compound	band gap (measured) [eV]
PbBiO2Br (anti-ThCr2Si2 type)	2.47
In0.52Al0.48As (film, undoped MBE layer, from PL peak wavelength, photoluminescence peak)	1.45
ZnCr2Se4 (Fd-3m, spinel, optical measurement)	1.28
K3Ga3Ge7S20 (monoclinic)	3.25
CdIn2Se4 (I-4, β, indirect, absorption edge)	1.3
CuInTe2 (I-42d, 1.1e+17 carriers per cm³, chalcopyrite, p-type, as-grown with slight In excess, optical absorption, 300 K)	0.94
P (Cmce, black phosphorus, direct, bulk)	0.3
GaAs (approximate, undoped)	1.42
Ag1.75InSb5.75Se11 (monoclinic)	0.94
Hg0.754Cd0.246Te (n-type, zero-field extrapolation of magneto-optical fan chart, two-photon magnetoabsorption, 7 K)	0.14
CdTe (direct, 298 K)	1.54
NaAgIn2GeS6 (monoclinic)	2.4
AlN (P63mc, wurtzite, direct, 300 K)	6.14
KF (Fm-3m, rock salt, mostly low-temperature values)	10.8
ZnS (F-43m, zincblende, direct, approximate value, optical absorption)	3.7
InAs	0.43
SiC (4H, indirect)	3.27
P (Cmce, black phosphorus, approximate value)	0.3
CuInS2 (film, solar cell absorber layer, 298 K)	1.45
CaTiO3	3.6
CrSi2 (film, indirect, polycrystalline film, assignment disputed, optical absorption, 298 K)	0.35
GaAs (direct, n = 1e17 to 4e17 cm-3, optical absorption and luminescence, 77 K)	1.51
GaS (approximate)	2.4
SiC (α, 300 K)	3.1